Reported measurements

compound, source, bulk modulus [GPa]
"H2 (solid, isothermal)", experimental, 0.2
"Ce (Fm-3m, γ)", experimental, 20.6
"FeS2 (Pa-3, pyrite, derived from single-crystal elastic constants, 298 K)", experimental, 147
"Si3N4 (P63, polycrystal, β)", experimental, 256
Pd80P20 (amorphous), experimental, 160
"Fe0.92O (Fm-3m, rock-salt (B1), isothermal, pressure derivative fixed at 4, 298 K)", experimental, 147
"Fe3C (cementite, ferromagnetic state, equation of state fit, 300 K)", experimental, 179.4
Sn (isothermal), experimental, 54.2
NaCl (0 K), experimental, 26.6
"Cr (polycrystal, 298 K)", experimental, 162
"Ti (polycrystal, 298 K)", experimental, 105
"Pb0.05Sn0.95Te (Fm-3m, NaCl type, 298 K)", experimental, 41.2
"Cr2O3 (R-3c, corundum type, Birch-Murnaghan fit, K' fixed at 4)", experimental, 238
"MnS (powder, alabandite, isothermal)", experimental, 72
"GaAs (6-coordinate, high-pressure phase)", experimental, 57
"Mg2SiO4 (wadsleyite, adiabatic, hydrous with 0.84 wt% H2O, 298 K)", experimental, 160.3
"Mn2SiO4 (isothermal, isotropic average, 300 K)", experimental, 128
"Zn (polycrystal, wrought, commercial purity)", experimental, 69
"NiS (powder, NiAs type)", experimental, 156
"Mg1.8Fe0.2SiO4 (Fd-3m, ringwoodite, hydrous, about 1 wt% H2O; adiabatic, VRH average, finite strain fit, 298 K)", experimental, 177
"Al2O3 (R-3c, ceramic, α, 99.9% pure, grain size 1-6 um, density 3.96 g/cm3)", experimental, 227
"CaO (Fm-3m, rock salt, isothermal, from single-crystal elastic constants, 298 K)", experimental, 111.86
B (ceramic), experimental, 209
MgO (low-temperature limit), experimental, 165
K, experimental, 3.61
"Si3N4 (P31c, polycrystal, α)", experimental, 248
"Zr(Mo0.5Fe0.5)2 (P63/mmc, polycrystal, C14 Laves, corrected for porosity)", experimental, 164.2
Cu (298 K), experimental, 133.3
"Al2SiO5 (Pnma, sillimanite)", experimental, 171.4
"MgSiO3 (orthorhombic perovskite, isothermal, assuming pressure derivative between 3 and 5, 298 K)", experimental, 260
"CdAl2Se4 (tetragonal, chalcopyrite type)", experimental, 52.1
"KI (Fm-3m, NaCl structure)", experimental, 11.51